Strontium dichloride possesses a bandgap of 7.5 eV.

SrPt2 is metallic, so its bandgap is 0 eV.